The forbidden gap of Tl4CdI6 (2.8 eV) is narrower than that of NaI (5.9 eV).